Reported measurements

SiC (α (hexagonal), electrical gap, electrical conductivity) | experimental | band gap 2.8 eV
AgAsS2 (indirect, polarization parallel to crystal axis, indirect absorption edge, 295 K) | experimental | band gap 2.1 eV
CuCl | experimental | band gap 3.4 eV
GaAs (typical value) | experimental | band gap 1.5 eV